Experimental results

- NbC0.85: resistivity (experimental) 51.1 μΩ cm
- Mo: resistivity (experimental) 5 μΩ cm
- Pt: resistivity (experimental) 10.2 μΩ cm
- Cu0.766Ni0.234 (298 K): resistivity (experimental) 30 μΩ cm
- Pd (273 K): resistivity (experimental) 9.73 μΩ cm
- Nb (Im-3m, bcc): resistivity (experimental) 15.1 μΩ cm
- Cu (copper for windings, 293 K): resistivity (experimental) 1.72 μΩ cm
- Cu (film, electrodeposited, no additive): resistivity (experimental) 1.7 μΩ cm
- U (295 K): resistivity (experimental) 25.6 μΩ cm
- Tl5Te3 (conductivity, 320 K): resistivity (experimental) 370.4 μΩ cm
- Fe (before deformation, 77 K): resistivity (experimental) 0.58 μΩ cm
- Cu (listed as dc conductivity, 298 K): resistivity (experimental) 1.72 μΩ cm
- RuO2: resistivity (experimental) 50 μΩ cm
- Gd0.56Ti0.44 (amorphous, 298 K): resistivity (experimental) 137 μΩ cm
- Sb (rhombohedral, 273 K): resistivity (experimental) 39.1 μΩ cm
- La (ideal, residual resistivity subtracted, 273 K): resistivity (experimental) 62.4 μΩ cm
- Pb (411.2 K): resistivity (experimental) 30.8 μΩ cm
- Al (film, sputtered thin film, 300 K): resistivity (experimental) 2.7 μΩ cm
- Ir (heading says room temperature, text says near 0 C): resistivity (experimental) 5 μΩ cm
- Na (conductivity, 298 K): resistivity (experimental) 4.69 μΩ cm
- C (graphite, conductivity, in the basal plane, 298 K): resistivity (experimental) 33.3 μΩ cm
- Mg (electrical conductivity, high-purity, approximate, 300 K): resistivity (experimental) 4.44 μΩ cm
- Np (Pnma, polycrystal, α, 295 K): resistivity (experimental) 117.65 μΩ cm
- Be (polycrystal, total resistivity, 99.9+% pure, 1300 K): resistivity (experimental) 40.1 μΩ cm
- La5Ge3 (298 K): resistivity (experimental) 169 μΩ cm
- Bi (77 K): resistivity (experimental) 35 μΩ cm
- Pd (electrical conductivity, 300 K): resistivity (experimental) 11 μΩ cm
- MoB (δ, tetragonal): resistivity (experimental) 50 μΩ cm
- Fe0.879Si0.121 (polycrystal, rapidly quenched, Fe-6.5 wt% Si): resistivity (experimental) 82 μΩ cm
- Fe0.512Ni0.488 (50 wt% Ni, annealed): resistivity (experimental) 45 μΩ cm
- Re (P63/mmc, hcp, 273 K): resistivity (experimental) 17.5 μΩ cm
- Mg (293 K): resistivity (experimental) 4.24 μΩ cm